Laboratory data

[lab-measured] ZrC (film, fcc): melting point = 3530 °C
[lab-measured] ReSi2 (approximate): melting point = 1930 °C
[lab-measured] Tm: melting point = 1543 °C
[lab-measured] HfCl4 (α): melting point = 432 °C
[lab-measured] Os (P63/mmc, hcp): melting point = 3027 °C
[lab-measured] LiHo(SO4)2 (incongruent): melting point = 681 °C
[lab-measured] VSi2: melting point = 1650 °C
[lab-measured] USi3 (Pm-3m, AuCu3 type): melting point = 1510 °C
[lab-measured] CsMnBr3 (P63/mmc, CsNiCl3 type, approximate, within 10 C): melting point = 565 °C
[lab-measured] PtF6: melting point = 56.7 °C
[lab-measured] MgS (cubic): melting point = 2227 °C
[lab-measured] NH4CN: melting point = 35.9 °C